{"formula": "Si (given as specific gravity, 298 K)", "source": "experimental", "density [g/cm³]": 2.3}
{"formula": "Mn", "source": "experimental", "density [g/cm³]": 7.6}